## K3MoF6
Lab-measured results
melting point: 734 °C

## NpN (Fm-3m, rocksalt)
Lab-measured results
melting point: 2830 °C

## NiSb (P63/mmc, NiAs type)
Lab-measured results
melting point: 1160 °C

## Ti3Al (P63/mmc, DO19)
Lab-measured results
melting point: 1600 °C

## PbBr2
Lab-measured results
melting point: 373 °C

## PbS (cubic)
Lab-measured results
melting point: 1130 °C

## S (S8 molecular)
Lab-measured results
melting point: 119 °C

## B5H9
Lab-measured results
melting point: -47 °C

## LiBaF3 (incongruent)
Lab-measured results
melting point: 850 °C

## Sb4O5Cl2
Lab-measured results
melting point: 590 °C

## CaAl2Si2O8 (anorthite)
Lab-measured results
melting point: 1550 °C

## W
Lab-measured results
melting point: 3410 °C

## Ga2O3 (C2/m, β)
Lab-measured results
melting point: 1810 °C

## SnCl2(H2O)2
Lab-measured results
melting point: 38 °C

## TiCl2
Lab-measured results
melting point: 1030 °C

## CoO (cubic)
Lab-measured results
melting point: 1800 °C

## Pb3As4S9 (incongruent)
Lab-measured results
melting point: 458 °C

## NaF
Lab-measured results
melting point: 996 °C

## Pb3O2Br2 (Pnma)
Lab-measured results
melting point: 709 °C

## SiO2 (tridymite, metastable melting, approximate)
Lab-measured results
melting point: 1670 °C

## Li2SiO3 (orthorhombic)
Lab-measured results
melting point: 1200 °C

## BeO
Lab-measured results
melting point: 2540 °C

## H2SO4
Lab-measured results
melting point: 11 °C

## AlBr3 (dimeric, approximate)
Lab-measured results
melting point: 98 °C

## ZrC (cubic (A1))
Lab-measured results
melting point: 3530 °C

## NaNO3 (powder)
Lab-measured results
melting point: 309 °C

## Na2Te2
Lab-measured results
melting point: 348 °C

## CdSe (maximum melting point, under own vapour pressure)
Lab-measured results
melting point: 1240 °C

## Bi2Te3 (hexagonal)
Lab-measured results
melting point: 580 °C

## Au2Bi (incongruent)
Lab-measured results
melting point: 373 °C

## HfO2 (fluorite)
Lab-measured results
melting point: 2810 °C

## Ba6Ti17O40 (incongruent)
Lab-measured results
melting point: 1350 °C